formula & method & Curie temperature [K] \\
\hline
EuS (film, tunnel barrier layer) & experiment & 16 \\
Ni50.1Mn28.5Ga21.4 (polycrystal, melt-spun fibre, ordering heat-treated) & experiment & 371.8 \\